Values from experiment

Q: What magnetic order has been measured for DyFe3(BO3)4?
A: antiferromagnetic.

Q: What magnetic order has been measured for CeCo12B6 (R-3m, SrNi12B6 type)?
A: ferromagnetic.

Task: give the experimental result for LaVO3 (orthorhombic perovskite).
Answer: magnetic order antiferromagnetic

Task: give the experimental result for HoPt2Al3 (Cmmm, YPt2Al3 type).
Answer: magnetic order antiferromagnetic

Task: give the experimental result for Pr2O2Bi (polycrystal).
Answer: magnetic order antiferromagnetic

Task: give the experimental result for Ni0.4Fe0.6.
Answer: magnetic order ferromagnetic

Task: give the experimental result for Dy (collinear, below the helical antiferromagnetic range).
Answer: magnetic order ferromagnetic

Q: What magnetic order has been measured for Sm (Sm type, nine-layer)?
A: antiferromagnetic.

Task: give the experimental result for Pd3Fe (disordered fcc).
Answer: magnetic order ferromagnetic

Q: What magnetic order has been measured for GdMn2 (crystalline compound)?
A: antiferromagnetic.

Q: What magnetic order has been measured for Ba2Mg2Fe12O22 (Y-type)?
A: ferrimagnetic.

Q: What magnetic order has been measured for La1.885Sr0.115CuO4 (low-temperature orthorhombic (LTO), coexists with suppressed superconductivity)?
A: antiferromagnetic.

Q: What magnetic order has been measured for ErAlO3 (orthorhombic, metastable phase)?
A: antiferromagnetic.

Q: What magnetic order has been measured for UPt3 (weak small-moment order)?
A: antiferromagnetic.

Q: What magnetic order has been measured for GdBa2Cu3O7 (oxygen content 7-x)?
A: antiferromagnetic.

Task: give the experimental result for MnCl2 (CdCl2 type).
Answer: magnetic order antiferromagnetic

Task: give the experimental result for UOTe (P4/nmm, PbFCl type, + - stacking of ferromagnetic (001) planes).
Answer: magnetic order antiferromagnetic

Task: give the experimental result for CoPt3 (Pm-3m, Cu3Au type (L1_2)).
Answer: magnetic order ferromagnetic

Q: What magnetic order has been measured for CeB6 (below 2.4 K, zero field)?
A: antiferromagnetic.

Task: give the experimental result for Fe2TiO4 (ulvospinel).
Answer: magnetic order antiferromagnetic

Task: give the experimental result for La0.2Sm0.6Lu1.6Ca0.6Ge0.6Fe4.4O12 (Ia-3d, film, garnet).
Answer: magnetic order ferrimagnetic

Q: What magnetic order has been measured for Sr0.9Ce0.1MnO3 (tetragonal perovskite, C-type)?
A: antiferromagnetic.

Task: give the experimental result for Ca2CrWO6 (P21/c).
Answer: magnetic order ferrimagnetic

Q: What magnetic order has been measured for InMnO3 (P63cm, hexagonal YMnO3 type)?
A: antiferromagnetic.

Q: What magnetic order has been measured for Co2FeGa?
A: ferromagnetic.

Task: give the experimental result for Pr0.67Ba0.22Sr0.11Mn0.95Fe0.05O3 (Pnma, orthorhombic perovskite).
Answer: magnetic order ferromagnetic

Q: What magnetic order has been measured for Fe2GeS4 (Pnma, olivine, antiferromagnetic at higher temperature)?
A: ferrimagnetic.

Q: What magnetic order has been measured for U(Pt0.99Pd0.01)3?
A: antiferromagnetic.

Q: What magnetic order has been measured for DyCoSi2 (Cmcm, CeNiSi2 type)?
A: antiferromagnetic.

Task: give the experimental result for CoPt (P4/mmm, CuAuI type, ordered).
Answer: magnetic order ferromagnetic

Q: What magnetic order has been measured for YbFe2O4 (three-sublattice structure, low temperature)?
A: ferrimagnetic.

Task: give the experimental result for EuSe (Fm-3m, NaCl type, AF II below 1.8 K; ferrimagnetic phase below 2.8 K; metamagnetic).
Answer: magnetic order antiferromagnetic